compound & method & melting point [K] \\
\hline
Rn (triple point, 70 kPa) & experiment & 202 \\
NbN (cubic, approximate, uncertain owing to nitrogen loss) & experiment & 2480 \\
As (under its own vapour pressure, above 1 atm; sublimes at 883 K at 1 atm) & experiment & 1090 \\
GdI3 & experiment & 1200 \\